Reported measurements

Measurements on CaB3O4(OH)3(H2O) (235 K) yield a spontaneous polarisation of 0.5 μC/cm².